Measured properties

According to lab measurements, NH4HgCl3 (α, tetragonal, two short bonds of distorted octahedron, for Hg-Cl) has a bond length of 2.34 Å.